[lab-measured] BaAl2O4(H2O)4 (at 589 nm, greatest principal value): refractive index = 1.6